Reported measurements

According to lab measurements, Ag2ZnGeS4 (tetragonal) has a unit cell of a = 5.75 Å, c = 10.34 Å. In the laboratory, LaTe3 (NdTe3 type) shows a unit cell of c = 4.41 Å.